Laboratory data

By experiment, one obtains for HfO2 (film, direct, ultrathin 2D nanosheet, EELS) a band gap of 6.0 eV. Measurements on GaN (film, from PL peak at 362.1 nm, epitaxial on sapphire, photoluminescence) yield a band gap of 3.4 eV. By experiment, one obtains for AgI (wurtzite, direct, T up to about 10 K, 10 K) a band gap of 3.0 eV. By experiment, one obtains for WSe2 a band gap of 1.2 eV.